Measurements on PbSO3 (scotlandite, measured specific gravity) yield a density of 6.37 g/cm³.